{"formula": "U2O2Cl5 (298.15 K)", "source": "lab-measured", "formation enthalpy [kJ/mol]": -2197.4}
{"formula": "LiPO3 (monoclinic, 298 K)", "source": "lab-measured", "formation enthalpy [kJ/mol]": -1254.8}